{"formula": "AlNi3 (1300 K)", "source": "measured", "linear thermal expansion coefficient [10⁻⁶/K]": 15.6}
{"formula": "Si3N4 (ceramic, pressureless sintered, 293 to 1273 K)", "source": "measured", "linear thermal expansion coefficient [10⁻⁶/K]": 3.5}
{"formula": "Y3Al5O12 (cubic, Nd-doped laser crystal)", "source": "measured", "linear thermal expansion coefficient [10⁻⁶/K]": 6.9}
{"formula": "Cd (273 to 373 K)", "source": "measured", "linear thermal expansion coefficient [10⁻⁶/K]": 31.6}
{"formula": "Ni (273 to 573 K)", "source": "measured", "linear thermal expansion coefficient [10⁻⁶/K]": 14.5}
{"formula": "Sn (α)", "source": "measured", "linear thermal expansion coefficient [10⁻⁶/K]": 5.3}
{"formula": "Nb2Be17 (polycrystal, 300 to 1255 K)", "source": "measured", "linear thermal expansion coefficient [10⁻⁶/K]": 14.2}
{"formula": "CaO (273 to 973 K)", "source": "measured", "linear thermal expansion coefficient [10⁻⁶/K]": 13.5}
{"formula": "ZrO2 (monoclinic, 99.7% purity, along a, 1073 to 1273 K)", "source": "measured", "linear thermal expansion coefficient [10⁻⁶/K]": 9.7}
{"formula": "La3Ni2O7 (Ruddlesden-Popper, 298 to 1173 K)", "source": "measured", "linear thermal expansion coefficient [10⁻⁶/K]": 13.2}
{"formula": "Pt0.768Rh0.205Au0.027 (293 to 373 K)", "source": "measured", "linear thermal expansion coefficient [10⁻⁶/K]": 8.36}
{"formula": "TaC (Fm-3m, B1 (NaCl), MC_x)", "source": "measured", "linear thermal expansion coefficient [10⁻⁶/K]": 6.3}